Experimental results

In the laboratory, CsReO4 (pseudo-scheelite (orthorhombic)) shows a unit cell of a = 5.737 Å, b = 5.968 Å, c = 14.241 Å.

According to lab measurements, UGeTe (tetragonal) has a unit cell of a = 4.11 Å.

In the laboratory, MgFe2O4 (Fd-3m, polycrystal, spinel, slowly cooled) shows a unit cell of a = 8.38 Å.

In the laboratory, Na4ZrSi6O15(OH)2(H2O) (terskite) shows a unit cell of a = 14.195 Å, b = 14.75 Å, c = 7.511 Å.

In the laboratory, ScF3 (Pm-3m, cubic, A-site-vacant perovskite) shows a unit cell of a = 4.01 Å.

According to lab measurements, Pd3P (cementite type) has a unit cell of a = 5.983 Å, b = 7.442 Å, c = 5.166 Å.

In the laboratory, GdO0.72F1.56 (P4/nmm, tetragonal PbFCl type) shows a unit cell of a = 3.977 Å, c = 5.528 Å.

In the laboratory, Pr0.4Dy0.6Al2 shows a unit cell of a = 7.9 Å.

According to lab measurements, TaN (hexagonal) has a unit cell of a = 5.181 Å, c = 2.902 Å.

In the laboratory, Ag2HgI4 (α, B3 type) shows a unit cell of a = 6.396 Å.

In the laboratory, Be2Cr (P63/mmc, C14) shows a unit cell of a = 4.3 Å, c = 6.93 Å.

In the laboratory, Li0.3125La0.5625MoO4 (I41/a, powder, scheelite type) shows a unit cell of a = 5.335 Å, c = 11.758 Å.